Reported measurements

formula, source, Curie temperature [K]
Zn0.9Mn0.1O, measured, 30